Values from experiment

When Mo (mean of scattered literature measurements) is measured, the work function is 4.28 eV.

When Ta (film, deposited at 77 K, annealed) is measured, the work function is 4.12 eV.

When Re is measured, the work function is 4.97 eV.

When Nb (Im-3m, bcc) is measured, the work function is 4.3 eV.

When Tl is measured, the work function is 3.68 eV.

Researchers measured Th (Richardson fit, A = 60.2 A/cm2/K2) and found that its work function is 3.3521 eV.

Researchers measured Ga and found that its work function is 4.1 eV.

When ThO2 is measured, the work function is 2.5 eV.